Values from experiment

Pm2O3 (hexagonal) by measurement -> density 7.53 g/cm³
Ag2In2GeS6 (monoclinic, calculated from X-ray cell) by measurement -> density 4.653 g/cm³
Mg0.78Fe0.22SiO3 (bronzite, natural, 298 K) by measurement -> density 3.365 g/cm³
Ag3AuTe2 (I4132, petzite, X-ray density, 298 K) by measurement -> density 9.214 g/cm³
W2C (hexagonal L'3) by measurement -> density 17.2 g/cm³
LiBH4 (orthorhombic) by measurement -> density 0.68 g/cm³
Zn (commercially pure, 298 K) by measurement -> density 7.14 g/cm³
Al2O3 (ceramic, 99.7% Al2O3 + 0.25% MgO, 0.2% porosity) by measurement -> density 3.9 g/cm³
CaMgSi2O6 (diopside, 298 K) by measurement -> density 3.275 g/cm³
KH2AsO4 (tetragonal) by measurement -> density 2.879 g/cm³
Ca2RuH6 (Fm-3m, fluorite-type metal lattice) by measurement -> density 3.32 g/cm³
Hf (α, 300 K) by measurement -> density 13.1 g/cm³
Al (solid at the melting point) by measurement -> density 2.56 g/cm³
Zr5Si3 (P63/mcm, impurity-stabilised (C, N, B or O)) by measurement -> density 6.01 g/cm³
Nd (initial density of shock samples) by measurement -> density 7 g/cm³
Zn (initial density of shock-compression sample) by measurement -> density 7.14 g/cm³